Reported measurements

As measured, Ni (fully dense, 298 K) is found to have a Young's modulus of 200 GPa.

NiTi (P21/m, B19' martensite) was studied experimentally, and its Young's modulus equals 40 GPa.

Cd (P63/mmc, hcp) was studied experimentally, and its Young's modulus equals 62.6 GPa.

As measured, Cu3Sn (296 K) is found to have a Young's modulus of 133 GPa.

V was studied experimentally, and its Young's modulus equals 137.29 GPa.

As measured, Al87Co8.7Y4.3 (amorphous) is found to have a Young's modulus of 55 GPa.

As measured, ThO2 (1363 K) is found to have a Young's modulus of 200 GPa.

As measured, Zn (along 70.2 deg from c) is found to have a Young's modulus of 123.77 GPa.

TiB2 (ceramic) was studied experimentally, and its Young's modulus equals 540 GPa.

As measured, AlN (film, in the basal plane) is found to have a Young's modulus of 323 GPa.

Fe (whiskers) was studied experimentally, and its Young's modulus equals 200 GPa.

As measured, Cu (polycrystal, vacuum-melted, soft-annealed) is found to have a Young's modulus of 123.56 GPa.

As measured, Cu50Zr50 (amorphous) is found to have a Young's modulus of 85 GPa.

As measured, C60 (pristine fullerite) is found to have a Young's modulus of 12.6 GPa.

As measured, SiC (ceramic, pressure sintered) is found to have a Young's modulus of 410 GPa.

As measured, Be2C (ceramic, hot pressed, 92% dense, 90-96% pure, 811 K) is found to have a Young's modulus of 316 GPa.

As measured, SiO2 (amorphous, 298 K) is found to have a Young's modulus of 69 GPa.

As measured, Al2O3 (R-3c, corundum, c-axis orientation 45°, along 45° to c) is found to have a Young's modulus of 352 GPa.

Al2O3 (ceramic, commercial 99.7% alumina) was studied experimentally, and its Young's modulus equals 370 GPa.

Au (Fm-3m, polycrystal, fcc, 298 K) was studied experimentally, and its Young's modulus equals 77.2 GPa.

As measured, SiC (ceramic, reaction sintered, 1073 K) is found to have a Young's modulus of 365 GPa.

As measured, AlN (P63mc, wurtzite) is found to have a Young's modulus of 346 GPa.

SiO2 (quartz, 0° X-cut, in the basal plane) was studied experimentally, and its Young's modulus equals 77.2 GPa.

Ru (annealed) was studied experimentally, and its Young's modulus equals 414 GPa.

As measured, Au (annealed) is found to have a Young's modulus of 79 GPa.

Fe0.9862W0.0138 (minor C, Si, Mn, 0.27% Ni impurities, 298 K) was studied experimentally, and its Young's modulus equals 217.22 GPa.

As measured, MgO is found to have a Young's modulus of 303 GPa.

As measured, Al2O3 (ceramic, hot pressed, 100% dense) is found to have a Young's modulus of 396 GPa.

As measured, B4C (ceramic, hot-pressed, 99.6% dense) is found to have a Young's modulus of 441 GPa.

Au (fcc, 60% cold worked) was studied experimentally, and its Young's modulus equals 77.2 GPa.

As measured, Al2O3 (corundum, 99% Al2O3) is found to have a Young's modulus of 440 GPa.

As measured, Ti3Al (α2) is found to have a Young's modulus of 145 GPa.